Experimental results

composition	monoclinic angle β (experimental) [°]
Pb5(CrO4)2(PO4)2(H2O) (embreyite)	103.08
Na2Cu(SO4)2(H2O)2 (kröhnkite)	108.4
LiAlH4	112
CaCoSi2O6 (clinopyroxene)	105.4
Sn2P2Se6 (monoclinic)	124.53
NbAs2 (NbAs2 type)	119.46
Mn5(AsO3OH)2(AsO4)2(H2O)4 (villyaellenite)	96.24
Ba2Zn(P3O9)2(H2O)10	100.93
Li2ZnSnSe4 (monoclinic)	90.05
Pb37As50S112 (rathite-II)	90.13
CuV2O6(H2O)2	91.04
CaAl4Si2O10(OH)2 (margarite-2M1, 298 K)	95.5